compound & method & Curie-Weiss temperature [K] \\
\hline
K2MnCl6 (Fm-3m, powder, K2PtCl6 type, fit 63 to 295 K) & experiment & -30 \\
PrGa2 (P6/mmm, AlB2 type) & experiment & 9 \\
GdBa2Cu3O7 (oxygen deficiency delta unspecified; Curie-Weiss fit) & experiment & 0 \\
NpNi2 (Fd-3m, cubic Laves phase (MgCu2 type)) & experiment & 40 \\
SmBa2Cu3O7 (orthorhombic 1-2-3) & experiment & -17.9 \\
Ni & experiment & 650 \\
MnAlF5 (Ama2) & experiment & -6 \\
Mn2GeO4 (Pnma, orthorhombic) & experiment & -162 \\
Al70Pd22Mn8 (quasicrystalline, annealed, fit above 250 K) & experiment & 13.7 \\
GdB4 (P4/mbm, UB4 type) & experiment & -66 \\
EuF2 (cubic) & experiment & -5 \\
Ce2Zn17 (Th2Zn17 type, in the basal plane) & experiment & -100 \\
PrFe4Sb12 (Im-3, filled skutterudite) & experiment & -22 \\
MnCl2 (fit to data above 0 C) & experiment & 3.1 \\
MnTe (P63/mmc, NiAs (B8_1) type) & experiment & -650 \\
MnIn2S3Se (Fd-3m, spinel) & experiment & -108 \\